Values from experiment

composition	refractive index (lab-measured)
CaNd2(SiO4)2 (at 589 nm, middle principal value)	1.9
PbTiO3 (at 488 nm, in the basal plane, 298 K)	2.8
K3Cr(CN)6 (P21/c, at 589 nm, least principal value)	1.5
Nd2O3 (at 589 nm, cation coordination 6, mean if anisotropic)	1.9
Mn2NaSi3O8(OH) (P-1, at 589 nm, serandite, greatest principal value)	1.7
Al23O27N5 (ceramic, at 589 nm, γ-AlON)	1.8
SrF2 (at 589 nm, cation coordination 8, mean if anisotropic)	1.4
B2O3 (amorphous, at 589 nm)	1.5
BaHPO4 (at 589 nm, orthorhombic, greatest principal value)	1.6
MgF2 (at 500 nm, along c)	1.4
BN (at 589 nm, hexagonal graphite-type, in the basal plane)	2.1
KCl (Fm-3m, at 1768 nm, rock-salt, 288 K)	1.5
AlOOH (at 589 nm, diaspore, greatest principal value)	1.7
Na2Ca2(CO3)3 (Amm2, at 589 nm, shortite, middle principal value)	1.6
BaSO4 (barite, average, white pigment)	1.6
NaAlSi3O8 (at 589 nm, albite, single tabulated index)	1.5